Reported measurements

Mo0.525Rh0.475 (P63/mmc, hcp, Mo-side limit of homogeneity range, mean value) | lab-measured | unit cell a = 2.75 Å
NH4I (P4/nmm, γ, PH4I type (B10), low-temperature phase) | lab-measured | unit cell a = 6.18 Å, c = 4.37 Å
YFe11Ti (I4/mmm, ThMn12 type) | lab-measured | unit cell a = 8.51 Å, c = 4.78 Å
Ti0.9Zr0.1Mn2.2V0.1 (Laves phase) | lab-measured | unit cell a = 4.84 Å, c = 7.95 Å
CsSnI3 (Pm-3m, α, cubic perovskite, high-temperature phase, stable above 426 K) | lab-measured | unit cell a = 6.22 Å
Te3Cl2 (P21/c setting) | lab-measured | unit cell a = 7.07 Å, b = 8.65 Å, c = 11.26 Å
CuHo3SiS7 (hexagonal) | lab-measured | unit cell a = 9.81 Å
Pb0.78Sn0.22Te (monoclinic, 8 K) | lab-measured | unit cell a = 4.53 Å, b = 12.8 Å, c = 4.52 Å
Pb((UO2)3O3(OH)2)(H2O)3 (masuyite) | lab-measured | unit cell a = 12.24 Å, b = 7.01 Å, c = 6.98 Å
Ge2Sb2Te5 (film, fcc, metastable fcc phase, annealed at 130°C or higher) | lab-measured | unit cell a = 6.02 Å
KMnYb3F12 (tetragonal) | lab-measured | unit cell a = 8.07 Å, c = 11.41 Å
LaOCl (P4/nmm, PbFCl type) | lab-measured | unit cell a = 4.12 Å, c = 6.88 Å
Tl2O3 (cI80) | lab-measured | unit cell a = 10.59 Å
CuSmO2 (R-3m, delafossite) | lab-measured | unit cell a = 3.66 Å, c = 17.08 Å
Pb2V3Se5O18 (orthorhombic) | lab-measured | unit cell a = 17.01 Å, b = 10.71 Å, c = 9.06 Å
CdCl2 (hexagonal cell) | lab-measured | unit cell a = 3.85 Å, c = 17.46 Å
LiBH4 (P63mc, hexagonal, 408 K) | lab-measured | unit cell a = 4.28 Å, c = 6.95 Å
NbN (fcc) | lab-measured | unit cell a = 4.37 Å
CoGa0.5Al1.5O4 (Fd-3m, spinel, quenched from 1073 K) | lab-measured | unit cell a = 8.14 Å
CeScO3 (orthorhombic, Pnma) | lab-measured | unit cell a = 5.79 Å, b = 8.05 Å, c = 5.63 Å
GaSe | lab-measured | unit cell a = 3.75 Å, c = 15.94 Å
K2Ge4Se8 (monoclinic) | lab-measured | unit cell a = 7.38 Å, b = 12.24 Å, c = 17.47 Å
Be3Al2Si6O18 (P6/mcc, beryl, alkali-free natural beryl) | lab-measured | unit cell a = 9.21 Å, c = 9.17 Å
Ti2AlNb (O phase) | lab-measured | unit cell a = 6.09 Å, b = 9.57 Å, c = 4.67 Å